Measured properties

When GaAs (at 10600 nm, r41, clamped (high frequency)) is measured, the Pockels coefficient is 1.5 pm/V.

When LiNbO3 (at 633 nm, trigonal, r51, clamped) is measured, the Pockels coefficient is 28 pm/V.

When Ba0.8Na0.4Nb2O6 (at 633 nm, r13, unclamped) is measured, the Pockels coefficient is 18 pm/V.

When LiIO3 (at 633 nm, r33) is measured, the Pockels coefficient is 6.4 pm/V.

Researchers measured KNbO3 (at 633 nm, orthorhombic, r42, unclamped, 295 K) and found that its Pockels coefficient is 380 pm/V.

When KH2AsO4 (I-42d, at 546 nm, tetragonal, r63, unclamped, 298 K) is measured, the Pockels coefficient is 10.9 pm/V.

When LiNbO3 (r33, clamped) is measured, the Pockels coefficient is 28 pm/V.

When BaTiO3 (at 632.8 nm, tetragonal, r42, unclamped) is measured, the Pockels coefficient is 1300 pm/V.

When ZnTe (at 590 nm, r41, unclamped) is measured, the Pockels coefficient is 4.45 pm/V.

When ZnS (at 10600 nm) is measured, the Pockels coefficient is 2 pm/V.

When KH2PO4 (I-42d, tetragonal, r63, clamped) is measured, the Pockels coefficient is 9.7 pm/V.

When LiTaO3 (at 632.8 nm, r33, clamped, 298 K) is measured, the Pockels coefficient is 28.5 pm/V.

Researchers measured Pb0.92La0.08(Zr0.4Ti0.6)0.98O3 (ceramic, effective linear coefficient r_c, poled) and found that its Pockels coefficient is 102 pm/V.

When LiNbO3 (r51) is measured, the Pockels coefficient is 33 pm/V.

When KNbO3 (at 632.8 nm, orthorhombic mm2, r33, unclamped) is measured, the Pockels coefficient is 63 pm/V.

Researchers measured BaTiO3 (at 633 nm, tetragonal (4mm), r13, clamped) and found that its Pockels coefficient is 8 pm/V.

When Ba2NaNb5O15 (at 633 nm, r42, unclamped) is measured, the Pockels coefficient is 92 pm/V.

When Ba2NaNb5O15 (orthorhombic, r42) is measured, the Pockels coefficient is 92 pm/V.

Researchers measured KH2PO4 (at 632.8 nm, r63, unclamped, 298 K) and found that its Pockels coefficient is -11 pm/V.

When Gd2(MoO4)3 (r13, unclamped) is measured, the Pockels coefficient is 2.15 pm/V.

Researchers measured KNbO3 (orthorhombic mm2, r51) and found that its Pockels coefficient is 105 pm/V.

Researchers measured RbH2PO4 (r41, unclamped, 298 K) and found that its Pockels coefficient is 9.1 pm/V.

Researchers measured SiO2 (quartz, r11, unclamped, at 0.409-0.605 um) and found that its Pockels coefficient is -0.47 pm/V.

When BaTiO3 (at 632.8 nm, 4mm, r13, clamped) is measured, the Pockels coefficient is 10.2 pm/V.